Measurements on As2S3 (amorphous, film, Tauc plot) yield an optical gap of 2.43 eV.

Measurements on Si (amorphous, film, approximate, hydrogenated a-Si:H) yield an optical gap of 1.7 eV.

Measurements on InN (film, sputter-grown, degenerately doped, raised by Burstein-Moss shift) yield an optical gap of 1.9 eV.

Measurements on AlSb (F-43m, zincblende, 297 K) yield an optical gap of 1.6 eV.